{"formula": "Sb2O3 (298 K)", "source": "experimental", "standard entropy [J/(mol K)]": 123.01}
{"formula": "MgCu2 (cubic, 298 K)", "source": "experimental", "standard entropy [J/(mol K)]": 97.9}
{"formula": "PbF2 (beta)", "source": "experimental", "standard entropy [J/(mol K)]": 114.43}
{"formula": "CaC2 (α, 298 K)", "source": "experimental", "standard entropy [J/(mol K)]": 70.3}
{"formula": "CaBr2 (298 K)", "source": "experimental", "standard entropy [J/(mol K)]": 129.7}
{"formula": "CaAl2SiO6 (C2/c, Ca-Tschermak clinopyroxene, 298 K)", "source": "experimental", "standard entropy [J/(mol K)]": 140.8}
{"formula": "PbO (298 K)", "source": "experimental", "standard entropy [J/(mol K)]": 66.5}
{"formula": "Al2SiO5 (sillimanite, 298 K)", "source": "experimental", "standard entropy [J/(mol K)]": 96.19}
{"formula": "ZnO", "source": "experimental", "standard entropy [J/(mol K)]": 43.72}
{"formula": "As2S3 (P21/c, α, orpiment, 298.15 K)", "source": "experimental", "standard entropy [J/(mol K)]": 163.8}
{"formula": "Cr2O3 (298 K)", "source": "experimental", "standard entropy [J/(mol K)]": 81.224}
{"formula": "MoS2", "source": "experimental", "standard entropy [J/(mol K)]": 63}